Measured properties

Fe (α, chemical diffusion, solid solution range, for S, 1023 to 1173 K) by measurement -> diffusion prefactor D0 1.68 cm²/s